[experimental] Rh2CoSb (tetragonally distorted Heusler): magnetic order = ferromagnetic
[experimental] UO2 (fluorite): magnetic order = antiferromagnetic